Q: What core-level binding energy has been measured for Hf (4d5/2, for Hf)?
A: 211.5 eV.

Task: give the experimental result for BaTi0.96Fe0.04O3 (P4mm, ceramic, tetragonal perovskite, 3d5/2, lower-energy peak of doublet, for Ba).
Answer: core-level binding energy 779.24 eV

Q: What core-level binding energy has been measured for HgS (black, 2p3/2, ref Au 4f7/2 84.0 eV, for S)?
A: 161.6 eV.

Task: give the experimental result for CuInSe2 (2p3/2, p-type, below sputtered-off oxide layer, for Cu).
Answer: core-level binding energy 931.7 eV